Values from experiment

PtBr4 (298 K) by measurement -> formation enthalpy -38 kcal/mol
NH4NO3 (solid) by measurement -> formation enthalpy -88.6 kcal/mol
Ni3S2 (298 K) by measurement -> formation enthalpy -51.6 kcal/mol
BaO2 by measurement -> formation enthalpy -144.22 kcal/mol
TiO2 (amorphous, 298 K) by measurement -> formation enthalpy -207 kcal/mol
PbCO3 (298 K) by measurement -> formation enthalpy -167.3 kcal/mol
BaSe (298.15 K) by measurement -> formation enthalpy -89 kcal/mol
ZnS2O6(H2O)6 (298 K) by measurement -> formation enthalpy -735.2 kcal/mol